Laboratory data

| formula | cohesive energy [eV per atom], experimental |
|---|---|
| HgI2 | 1.31 |
| YI3 | 3.46 |
| Cu (heat of sublimation at 298 K, 298 K) | 3.54 |
| CrO2 | 5.16 |
| I (enthalpy of atomisation at 298 K, not 0 K, 298 K) | 1.1065 |
| UO2 (heat of atomization of crystalline solid) | 7.3 |
| Ar (Fm-3m, fcc) | 0.08 |
| Cs (sublimation energy) | 0.82 |